Values from experiment

By experiment, one obtains for Cu (alloy 15-21 at% Al, for Al, 773 to 1123 K) a diffusion prefactor D0 of 0.071 cm²/s.